Laboratory data

Ti0.57Nb0.43 (film, sputtered on fused quartz at 700 C and annealed, peak of composition dependence, composition approximate, 1 to 2 K above bulk) | measured | superconducting temperature 10.6 K